Measured properties

- Au (single vacancy): vacancy migration energy (experimental) 0.8 eV
- Zn: vacancy migration energy (experimental) 0.5 eV
- W: vacancy migration energy (experimental) 1.9 eV
- Au (polycrystal, approximate, wires quenched from 700 C): vacancy migration energy (experimental) 0.75 eV